Reported measurements

ErBa2Cu3O7 (zero resistance) | lab-measured | superconducting temperature 87 K
BSr2Ca4Cu5O13 (tetragonal) | lab-measured | superconducting temperature 85 K
K3C60 (99% 13C-substituted) | lab-measured | superconducting temperature 18.8 K
EuBa2Cu3O7 (polycrystal, after thermal cycling, oxygen deficiency not determined) | lab-measured | superconducting temperature 92.5 K
YBa2Cu3O7 (oxygen content slightly below 7) | lab-measured | superconducting temperature 90 K
Bi1.8Pb0.2Sr2Ca2Cu3O10 (excess oxygen) | lab-measured | superconducting temperature 103 K
ZnNNi3 (Pm-3m, cubic anti-perovskite) | lab-measured | superconducting temperature 3 K
YBa2Cu3O7 (film, 200 nm film on SrTiO3) | lab-measured | superconducting temperature 91 K
(TaNb)7(HfZrTi)2 (film, bcc, sputtered, 600 nm thick) | lab-measured | superconducting temperature 5.31 K
Y0.6Pr0.4Ba2Cu3O7 (ceramic, orthorhombic, nominal O7) | lab-measured | superconducting temperature 36 K
Bi1.5Pb0.5Sr2CaCu2O8 (onset; oxygen content 8+y) | lab-measured | superconducting temperature 83 K
MoC | lab-measured | superconducting temperature 9.26 K